compound	density (experimental) [g/cm³]
IF7 (Aea2, I, orthorhombic, 128 K)	3.6
TiP2O7 (cubic)	3.1
ZnSO4(H2O)6 (C2/c, bianchite)	2
LiNd3GeS7 (hexagonal, calculated from X-ray cell)	4.8
BiCuSeO (P4/nmm, theoretical density from cell, 298 K)	8.9
CdGeAs2 (amorphous, melt-quenched glass)	5.3
Bi2MoO6 (γ high-temperature, orthorhombic)	7.3
Gd2SiO5 (P21/c, lightly Ce-doped (below 1 mol%))	6.7
Ba2Al4(CO3)4(OH)8(H2O)3 (Pnma, dresserite, calculated from X-ray cell)	3.1
V (bcc)	6.1
Al2Si2O5(OH)4 (kaolinite, mineral specific gravity)	2.6
Mn22.2Pd51.8P26 (amorphous)	8.7
KNO2 (R-3m)	1.9
La2O2S	5.8
Ca2MnO3.7F0.3 (I4/mmm, powder, K2NiF4 type, from measured lattice constants, 298 K)	4
DyMn2O5 (Pbam)	6.5